Experimental results

Al69Zr25Fe6 (Pm-3m, L1_2, 298 K) by measurement -> Poisson's ratio 0.23
KI (adiabatic, Hill average of single-crystal elastic constants, 298 K) by measurement -> Poisson's ratio 0.282
Pb0.975Ti0.975Mn0.025O2.975 (ceramic, tetragonal perovskite, 97.7% dense) by measurement -> Poisson's ratio 0.21
Ge25Se75 (amorphous) by measurement -> Poisson's ratio 0.24
Al2O3 (ceramic, commercial AD-995 alumina, specific gravity 3.84, not fully dense) by measurement -> Poisson's ratio 0.21
V (commercial-purity metal) by measurement -> Poisson's ratio 0.35
Fe2SiO4 (isotropic, derived from measured elastic moduli, 300 K) by measurement -> Poisson's ratio 0.336
B4C (ceramic) by measurement -> Poisson's ratio 0.165
Si3N4 (ceramic, commercial sintered grade AS800, 298 K) by measurement -> Poisson's ratio 0.27
U (polycrystal, 298 K) by measurement -> Poisson's ratio 0.2
Er (P63/mmc, hcp, 298 K) by measurement -> Poisson's ratio 0.25
CsI (Pm-3m) by measurement -> Poisson's ratio 0.26
SiC (ceramic, fully dense) by measurement -> Poisson's ratio 0.16
SiC (polycrystal, cubic, isotropic average from single-crystal data, 293 K) by measurement -> Poisson's ratio 0.181
MoSi2 (I4/mmm, tetragonal, about 95% dense, 5.991 g/cc) by measurement -> Poisson's ratio 0.165
Se (hexagonal, isotropic average from single-crystal elastic constants) by measurement -> Poisson's ratio 0.27
Al23O27N5 (Fd-3m, ceramic, γ-AlON, spinel) by measurement -> Poisson's ratio 0.26
Dy by measurement -> Poisson's ratio 0.243
MgF2 (polycrystal, hot pressed, 293 K) by measurement -> Poisson's ratio 0.271
ZrB2 by measurement -> Poisson's ratio 0.16
KBr (Fm-3m, rock salt, Hill average of single-crystal constants, 300 K) by measurement -> Poisson's ratio 0.276
NbBe12 (I4/mmm, D2b, highly anisotropic compound) by measurement -> Poisson's ratio 0.291
WC by measurement -> Poisson's ratio 0.19
Zn by measurement -> Poisson's ratio 0.28